Measurements on SiO2 (tridymite, average) yield a refractive index of 1.47.

Measurements on Sr(PO3)2 (amorphous, at 546 nm, metaphosphate glass) yield a refractive index of 1.5614.

By experiment, one obtains for Fe (at 616 nm, 45° angle of incidence, magneto-optic measurement, 298 K) a refractive index of 3.02.

By experiment, one obtains for ZnSe (at 532 nm) a refractive index of 2.7.

Measurements on CaAl2(CO3)2(OH)4(H2O) (Pnma, at 589 nm, kochsándorite, greatest principal value) yield a refractive index of 1.603.

By experiment, one obtains for Al2SiO5 (at 589 nm, sillimanite (fibrolite), greatest principal value) a refractive index of 1.68.

By experiment, one obtains for TlBr0.457I0.543 (at 643.8 nm, 318 K) a refractive index of 2.5596.

Measurements on CuBr (F-43m, at 656 nm, zincblende) yield a refractive index of 2.092.

By experiment, one obtains for Ge (infrared, approximate) a refractive index of 4.

Measurements on TlAl(SO4)2(H2O)12 (at 431 nm, alum, 283 to 296 K) yield a refractive index of 1.5108.

Measurements on ZnSe (at 2000 nm, vacuum deposited, Irtran-4) yield a refractive index of 2.45.

By experiment, one obtains for VO2 (film, at 633 nm, tetragonal rutile-like, metallic phase, above 340 K transition) a refractive index of 2.

By experiment, one obtains for NaCa3(UO2)(CO3)3(SO4)F(H2O)10 (at 589 nm, schröckingerite, middle principal value) a refractive index of 1.537.

By experiment, one obtains for Ce(SO4)2(H2O)8 (at 589 nm, least principal value) a refractive index of 1.561.

Measurements on ZnSe (F-43m, at 10600 nm, zincblende) yield a refractive index of 2.3.

By experiment, one obtains for Mg(BrO3)2(H2O)6 (at 589 nm) a refractive index of 1.5139.